composition	reflectance (experimental) [%]
Cu (at 550 nm)	66.8